Values from experiment

AgBr (Fm-3m, NaCl type, 300 K) | experimental | hole mobility 2 cm²/(V s)
ZnTe (zincblende, drift, 300 K) | experimental | hole mobility 100 cm²/(V s)
HgTe (300 K) | experimental | hole mobility 320 cm²/(V s)
Fe2O3 (ceramic, activated mobility, derived from conductivity, 1273 K) | experimental | hole mobility 0.253 cm²/(V s)
Si (Fd-3m, diamond) | experimental | hole mobility 435 cm²/(V s)
InSb (298 K) | experimental | hole mobility 600 cm²/(V s)
Hg0.69Cd0.31Te (film, 1.9e+17 carriers per cm³, p-type, As-doped, MOCVD layer on GaAs, Hall, 77 K) | experimental | hole mobility 220 cm²/(V s)
Sb2Te3 (1e+20 carriers per cm³, p-type, in the basal plane, Hall, 300 K) | experimental | hole mobility 313 cm²/(V s)
C (Fd-3m, diamond, natural diamond, highest reported, Hall, 298 K) | experimental | hole mobility 2010 cm²/(V s)
GaSb (polycrystal, 1.9e+17 carriers per cm³, p-type, undoped, 300 K) | experimental | hole mobility 559.15 cm²/(V s)
GaSb (film, 7.8e+15 carriers per cm³, undoped p-type, MBE-grown epilayer, 300 K) | experimental | hole mobility 950 cm²/(V s)
SnSe (orthorhombic distorted rock salt, 300 K) | experimental | hole mobility 90 cm²/(V s)
ZnO (film, 9.6e+18 carriers per cm³, p-type, Sb-doped, MBE on n-Si (100)) | experimental | hole mobility 16 cm²/(V s)
Al0.48In0.52As | experimental | hole mobility 100 cm²/(V s)
InAs (intrinsic, 298 K) | experimental | hole mobility 480 cm²/(V s)
GaN (wurtzite) | experimental | hole mobility 30 cm²/(V s)
FeCr2S4 (Fd-3m, 2e+19 carriers per cm³, spinel, p-type, 200 K) | experimental | hole mobility 0.3 cm²/(V s)
CdTe (F-43m, 2e+16 carriers per cm³, cubic, p-type, grown from Te solution at 780 C, Hall, 293 K) | experimental | hole mobility 78 cm²/(V s)
Si (purest material, drift, 300 K) | experimental | hole mobility 470 cm²/(V s)
LaVO3 (p-type, lightly Sr-doped, 298 K) | experimental | hole mobility 0.15 cm²/(V s)
Cu2ZnSnS4 (film, p-type, polycrystalline columnar grains about 100 nm) | experimental | hole mobility 29.75 cm²/(V s)
GaN (film, 4.1e+17 carriers per cm³, p-type, periodically Mg delta-doped, on silicon) | experimental | hole mobility 12.4 cm²/(V s)
InSb (F-43m, zincblende, intrinsic, 77 K) | experimental | hole mobility 7000 cm²/(V s)
KTaO3 (perovskite, 1273 K) | experimental | hole mobility 0.00064 cm²/(V s)
SiC (P63mc, 6H, 300 K) | experimental | hole mobility 40 cm²/(V s)
In0.53Ga0.47As (film, 4.5e+19 carriers per cm³, p-type, Mg-doped LPE epilayer, Yb added to melt, 300 K) | experimental | hole mobility 150 cm²/(V s)
Ge (diamond, 300 K) | experimental | hole mobility 2000 cm²/(V s)
SiC (298 K) | experimental | hole mobility 48 cm²/(V s)
InP (highest experimental value, Hall, 77 K) | experimental | hole mobility 1200 cm²/(V s)
CeFe3CoSb12 (Im-3, polycrystal, 4.4e+21 carriers per cm³, filled skutterudite, Hall, 298 K) | experimental | hole mobility 1.7 cm²/(V s)
Se0.2Te0.8 (trigonal, along c) | experimental | hole mobility 350 cm²/(V s)
GaAs (film, 6.2e+19 carriers per cm³, p-type, heavily C-doped epilayer, Hall) | experimental | hole mobility 57 cm²/(V s)